Laboratory data

According to lab measurements, BeO (P63mc, wurtzite, 298 to 873 K) has a linear thermal expansion coefficient of 9.6 10⁻⁶/K. According to lab measurements, SiO2 (low quartz, along c, 273 to 833 K) has a linear thermal expansion coefficient of 14 10⁻⁶/K. According to lab measurements, SiC (β, 293 K) has a linear thermal expansion coefficient of 3.26 10⁻⁶/K. In the laboratory, GdS shows a linear thermal expansion coefficient of 12 10⁻⁶/K. According to lab measurements, CaSO4(H2O)2 (gypsum, along b, 273 to 373 K) has a linear thermal expansion coefficient of 41.4 10⁻⁶/K. According to lab measurements, Be3Al2(SiO3)6 (P6/mcc, beryl, along c, 313 K) has a linear thermal expansion coefficient of -1.348 10⁻⁶/K. In the laboratory, KBr (293 to 333 K) shows a linear thermal expansion coefficient of 43 10⁻⁶/K. According to lab measurements, MoSi2 (polycrystal, 298 to 1273 K) has a linear thermal expansion coefficient of 8.5 10⁻⁶/K. In the laboratory, ZnSe (F-43m, cubic) shows a linear thermal expansion coefficient of 7.3 10⁻⁶/K. According to lab measurements, SiC (hexagonal, average over temperature, in the basal plane) has a linear thermal expansion coefficient of 4.5 10⁻⁶/K. In the laboratory, Al2O3 (polycrystal, 0 to 273 K) shows a linear thermal expansion coefficient of 1.89 10⁻⁶/K. According to lab measurements, KAl2(Si3AlO10)(OH)2 (muscovite, Cartesian tensor component alpha22, along b, 298 to 973 K) has a linear thermal expansion coefficient of 11.8 10⁻⁶/K.